Pb (third-law, heat capacities fitted to a universal curve, 298 K) by measurement -> standard entropy 15.38 cal/(mol K)
U2N3 (298 K) by measurement -> standard entropy 30.8 cal/(mol K)
Rb2Si4O9 (298 K) by measurement -> standard entropy 66.5 cal/(mol K)
CrO3 (298 K) by measurement -> standard entropy 18 cal/(mol K)